Measured properties

According to lab measurements, Gd has a Curie temperature of 284 K.